Values from experiment

## Fe4(Fe(CN)6)3 (insoluble Prussian blue, low-spin Fe(II) site, against sodium nitroprusside, for Fe, 1.6 K)
Lab-measured results
isomer shift: 0.31 mm/s